Laboratory data

NdMn2Si2 (Mn sublattice ordering) | measured | Néel temperature 380 K
Dy4Sb3 (I-43d, anti-Th3P4 type, ferromagnetic below 21 K) | measured | Néel temperature 67 K
NiO (approximate value) | measured | Néel temperature 530 K
Cr (bcc, first-order transition, incommensurate spin-density wave) | measured | Néel temperature 312 K
UCu5 (F-43m, polycrystal, UNi5 type, annealed at 1210 K) | measured | Néel temperature 16 K
Pr1.875Ce0.125CuO4 | measured | Néel temperature 120 K
TbFeO3 | measured | Néel temperature 647 K
Cr2Se3 (rhombohedral, NiAs-based with ordered Cr vacancies) | measured | Néel temperature 43 K
CaFe2As2 (spin-density-wave transition, coincides with structural transition, on warming) | measured | Néel temperature 168 K
CsCoF3 (9L) | measured | Néel temperature 8 K
Co2SiO4 (Pnma, olivine) | measured | Néel temperature 50 K
Pt0.35Mn0.65 (approximate) | measured | Néel temperature 710 K
Tb (P63/mmc, α-cph, incommensurate) | measured | Néel temperature 230 K
BiFeO3 | measured | Néel temperature 650 K
ErAlO3 (approximate) | measured | Néel temperature 0.6 K
BaFe2As2 (I4/mmm, ThCr2Si2 type, spin density wave transition) | measured | Néel temperature 140 K